Laboratory data

AgInTe2 (I-42d, film, at 650 nm, chalcopyrite) was studied experimentally, and its extinction coefficient equals 0.7.
As measured, B4C (at 589 nm, trigonal) is found to have an extinction coefficient of 0.54.